Laboratory data

MnO (Li-doped, p-type, small-polaron hopping, 298 K) by measurement -> hole mobility 3e-05 cm²/(V s)
C (Fd-3m, film, diamond, boron-doped, highly oriented {100} film, highest value, 298 K) by measurement -> hole mobility 278 cm²/(V s)
CoSb3 (Im-3, 3.6e+18 carriers per cm³, skutterudite, p-type, 298 K) by measurement -> hole mobility 2060 cm²/(V s)
InSb (F-43m, 1e+17 carriers per cm³, zincblende, 77 K) by measurement -> hole mobility 3000 cm²/(V s)
AlSb (F-43m, 77 K) by measurement -> hole mobility 3700 cm²/(V s)